Experiment gives Ca2Mn(AsO4)2(H2O)2 (P21/c, at 589 nm, brandtite, least principal value) a refractive index of 1.709.